Values from experiment

formula, source, unit cell
"Zn2SnO4 (Fd-3m, powder, cubic spinel, inversion parameter 0.81)", lab-measured, a = 8.67 Å
"Y2Ba4Cu7O15 (247, O15-delta)", lab-measured, "a = 3.85 Å, b = 3.87 Å, c = 50.4 Å"
"SrCoO3 (Pm-3m, cubic perovskite, high-pressure synthesis)", lab-measured, a = 3.83 Å
"RbZnF3 (Pm-3m, cubic perovskite, low-temperature phase)", lab-measured, a = 4.11 Å
ScCrS3 (trigonal), lab-measured, "a = 10.6 Å, c = 35.43 Å"
"Be13Ca (Fm-3c, D2_3)", lab-measured, a = 10.33 Å
"HfSSe (P-3m1, CdI2 type)", lab-measured, a = 3.68 Å
Pa (Aa), lab-measured, "a = 3.92 Å, c = 3.24 Å"
"CaSO4(H2O)2 (gypsum, monoclinic)", lab-measured, "a = 10.47 Å, b = 15.15 Å, c = 6.28 Å"
"EuPr2S4 (I-43d, Th3P4 type)", lab-measured, a = 8.64 Å
"ThInAu2 (Heusler-type ordered CsCl-type, cubic, doubled Heusler-type cell, 300 K)", lab-measured, a = 7.07 Å
"HfO2 (monoclinic, 298 K)", lab-measured, "a = 5.12 Å, b = 5.18 Å, c = 5.25 Å"
"SnP3 (R-3m, SnP3 type, hexagonal axes)", lab-measured, "a = 7.38 Å, c = 10.51 Å"
"NaAl(H2O)6(SO4)2(H2O)6 (Pa-3, sodium alum)", lab-measured, a = 12.21 Å
NaCa2Al5Si5O20(H2O)6 (thomsonite), lab-measured, "a = 13.12 Å, b = 13.12 Å, c = 13.26 Å"
"FeAl (κ2, cubic, as a phase in Cu-Al-Fe alloy)", lab-measured, a = 2.9 Å